Reported measurements

- YBa2Cu3O6.89 (powder, orthorhombic Y123): superconducting temperature (experimental) 92 K
- CaIr2 (Fd-3m, C15): superconducting temperature (experimental) 6.1 K